compound & method & bulk modulus [GPa] \\
\hline
Gd (measurement temperature between 1 and 300 K) & experiment & 38.3 \\
O2 (γ, calculated from measured elastic constants, 54 K) & experiment & 2.24 \\
(Y2O3)0.995(ThO2)0.005 (ceramic, Y2O3 doped with 0.5 mol% ThO2) & experiment & 136.41 \\
CeAl2 (Fd-3m, powder, C15 Laves, Murnaghan fit below 15 GPa, helium medium, 298 K) & experiment & 62 \\
MgSiO3 (orthorhombic perovskite, isothermal, assuming pressure derivative between 3 and 5, 298 K) & experiment & 260 \\
CuGaSe2 & experiment & 71 \\
Ni (isothermal, 298 K) & experiment & 180.26 \\
RbF (Fm-3m, rock salt, isothermal, 300 K) & experiment & 26.93 \\
USb (6-coordinated) & experiment & 62 \\
Mn2SiO4 (isothermal, 298 K) & experiment & 128 \\
Sr8Ga16Ge30 (298 K) & experiment & 64 \\
KCl0.832Br0.168 (adiabatic, 673 K) & experiment & 14.51 \\